Laboratory data

composition	longitudinal speed of sound (measured) [km/s]
AgBr (along [110], 293 K)	2.83
MgO (zero-pressure intercept of fit to high-pressure data, 298 K)	9.7
Fe1.92Mg0.69Ca0.33Mn0.06Al2Si3O12 (Ia-3d, polycrystal, garnet, Hill average from single-crystal data)	8.45
CoO (293 K)	6.56
Cu (along [110])	5.07
Al (solid, probably near melting point)	5.7
Hg2Cl2 (I4/mmm, tetragonal, along [110], 300 K)	2.08
Ag (polycrystal, 293 K)	3.6
Pt (polycrystal, 293 K)	3.96
ZnS (along [110], 300 K)	5.54
RbCl (Fm-3m, polycrystal, NaCl structure, derived from elastic constants and density, VRH average)	3.093
Cd (bulk (plate) velocity)	2.78
SrO (Fm-3m, rock salt, Hill average from single-crystal constants, 298 K)	5.771
TlBr (along [100], 293 K)	2.23
KI (Fm-3m, polycrystal, NaCl structure, derived from elastic constants and density, VRH average)	2.496
Mg (isotropic material)	5.8
SiO2 (α-quartz, 298 K)	6.05
CaCO3 (calcite, isotropic average)	6.64
CdSe (low temperature)	3.57
MgO (periclase, isotropic average from elastic moduli, 298 K)	9.68
C (diamond, along [111], 293 K)	18.6
GaSb (along [110], 293 K)	4.381
Mn2GeO4 (polycrystal, complex structure, not olivine, bulk density 5.03 g/cm3)	7.2
C8.36CoCl2 (stage 2, along c)	3.82
KCl (Fm-3m, B1 (NaCl), along [100])	4.53
Mg2SiO4 (forsterite)	8.57
Mg60Cu25Gd15 (amorphous)	4.164
La2CuO4 (ceramic, dense ceramic)	5.04
CaCO3 (R-3c, calcite, average for zero-porosity isotropic aggregate)	6.26
TlInSe2 (tetragonal, along [010], 293 K)	2.48
SiO2 (α-quartz)	5.9
C (Fd-3m, diamond, type I, along [001], 300 K)	17.5